Laboratory data

| compound | melting point [K], lab-measured |
|---|---|
| ZrOs2 (P63/mmc, C14 Laves) | 2930 |
| Sr2TiO4 | 2130 |
| Ca2Fe2O5 | 1750 |
| CO (β (hexagonal)) | 68 |
| CaWO4 | 1860 |
| Mg2Pb (Fm-3m) | 828 |
| UB2 | 2700 |
| Rh2P | 1770 |